Laboratory data

- NaCl (Fm-3m, at 587.5 nm, rocksalt, natural crystal): refractive index (measured) 1.5443
- NaCl (at 632 nm, 298 K): refractive index (measured) 1.5
- RbH2PO4 (at 650 nm, in the basal plane): refractive index (measured) 1.5046
- Ca2Fe(CN)6(H2O)12 (at 589 nm, triclinic, least principal value): refractive index (measured) 1.57